Experimental results

composition & method & saturation magnetisation [T] \\
\hline
Mg0.5Mn0.51Zn0.42Fe1.57O4 (195 K) & experiment & 0.455 \\
Fe (purified, 99.95% Fe, annealed sheet) & experiment & 2.15 \\
CuFe2O4 (film, cubic spinel, as-sputtered in 12 mTorr Ar, nanocrystalline, along in-plane, 298 K) & experiment & 0.332 \\
Co (bulk) & experiment & 1.81 \\
Sm0.55Tb0.45FeO3 (orthoferrite, weak net moment) & experiment & 0.0108 \\
Co0.88Cr0.12 (P63/mmc, film, hcp, 44 nm film on glass, 298 K) & experiment & 1.13 \\
Fe0.942Si0.058 (3 wt% Si, grain-oriented, 298 K) & experiment & 2.01 \\
Co (ε, extrapolated to 0 K, 0 K) & experiment & 1.815 \\
Sm0.6Er0.4FeO3 (orthoferrite, weak net moment of canted antiferromagnet) & experiment & 0.00829 \\
MgFe2O4 (Fd-3m, inverse spinel) & experiment & 0.139 \\
YFeO3 (weak ferromagnetism of canted antiferromagnet, along easy axis, along c, 298 K) & experiment & 0.0105 \\
Bi0.95Gd0.05FeO3 (film, pseudo-cubic perovskite, polycrystalline film on Pt-buffered glass) & experiment & 0.0146 \\
Sm0.55Tb0.45FeO3 (orthorhombically distorted perovskite) & experiment & 0.0101 \\
NiMnO3 (ilmenite, 298 K) & experiment & 0.126 \\
Y3Fe5O12 (garnet, 300 K) & experiment & 0.163 \\
Fe79.6Ga11.7Ge8.7 (slow cooled from 1000 C) & experiment & 1.46 \\